Measured properties

Task: give the experimental result for LiMgSb (F-43m, MgAgAs type).
Answer: unit cell a = 6.6 Å

Q: What unit cell has been measured for Cu2ZnSnSe4 (tetragonal)?
A: a = 5.68 Å.